Reported measurements

formula	unit cell (measured)
Zn7Sb2O12 (spinel)	a = 8.594 Å